Measured properties

| formula | linear thermal expansion coefficient [10⁻⁶/K], measured |
|---|---|
| Al2O3 (hexagonal, along a) | 4.2 |
| BeO (ceramic, 99.5% pure) | 7.5 |
| LiAlSiO4 (high-eucryptite, along c) | -16 |
| ZrSi2 (orthorhombic) | 9.7 |
| Si3N4 (P63/m, β) | 2.2 |
| MgCO3 (R-3c, calcite type, mean, one-third of volume expansion) | 11 |
| Al2O3 (R-3c, sapphire, along a) | 7.9 |
| Be3Al2Si6O18 (beryl, along a, 298 K) | 1.1 |
| Ce (293 K) | 5.2 |
| TiO2 (P42/mnm, ceramic, rutile) | 9.2 |
| Ce2S3 (cubic) | 10 |
| Cu2GeSe3 (polycrystal, high-temperature cubic) | 8.4 |